NaF (band gap or two-photon absorption threshold) | experimental | optical gap 10.5 eV
Si (amorphous, film, hydrogenated a-Si:H, undoped, glow-discharge, annealed, photoconductivity spectroscopy, 298 K) | experimental | optical gap 1.7 eV
Si (amorphous, film, hydrogen-free limit) | experimental | optical gap 1.5 eV
AlN (film, doped with 8% O, direct edge analysis, VUV optical absorption) | experimental | optical gap 5.8 eV
Ga2O3 (β, along c) | experimental | optical gap 4.5 eV
Ga0.6In0.4P (film, approximate, 3.5-4 nm film made by ion implantation on GaP(111), optical absorption) | experimental | optical gap 1.9 eV
OsP2 (ceramic, approximate, sintered sample, diffuse reflectance, 298 K) | experimental | optical gap 1.2 eV
ZnO (film, direct, pulsed laser deposited, annealed at 473 K, Tauc plot) | experimental | optical gap 3.3 eV
BN (film, hexagonal, reported as direct) | experimental | optical gap 6.2 eV
SnS (film, cubic, direct, chemical bath deposited) | experimental | optical gap 1.8 eV
Nd0.9Pr0.1CrO3 (Pnma, polycrystal, orthorhombic perovskite, direct Tauc fit, diffuse reflectance Tauc plot) | experimental | optical gap 3.2 eV
Al2O3 (R-3c, corundum, e-ray, along c) | experimental | optical gap 8.7 eV
Zn2In2O5 (film, 6e+20 carriers per cm³, degenerate n-type) | experimental | optical gap 2.9 eV
TeO2 (amorphous) | experimental | optical gap 3.4 eV
CdTe (approximate, 298 K) | experimental | optical gap 1.4 eV
ZnSe (film, cubic, layer in ZnSe/CdS bilayer film, optical absorption) | experimental | optical gap 2.6 eV
Cu3BiS3 (film, direct allowed, annealed at 573 K, optical absorption Tauc plot) | experimental | optical gap 1.7 eV
ZnO (film, Al-doped, 1:21 ALD supercycle, DTH recipe, degenerate, Burstein-Moss shifted, Tauc plot) | experimental | optical gap 3.5 eV
CdSe (film, approximate; anodic film on Cd, containing oxygen, photocurrent spectroscopy) | experimental | optical gap 1.7 eV
EuS (Fm-3m, 4f-5d absorption edge, optical absorption) | experimental | optical gap 1.6 eV
CdSe0.4Te0.6 (film, direct, sintered nanocrystal film, CdCl2 treated, Tauc plot) | experimental | optical gap 1.4 eV
SrTiO3 (Pm-3m, cubic perovskite, energy where absorption coefficient is about 10^4 cm-1, absorption coefficient, 296 K) | experimental | optical gap 3.4 eV
Cr2O3 (film, direct, sputtered at 40 C, annealed at 500 C, UV-vis Tauc plot) | experimental | optical gap 3.0 eV
ZnO (film, Li-doped, sol-gel, high end of 300-600 C annealing, transmittance first derivative) | experimental | optical gap 3.3 eV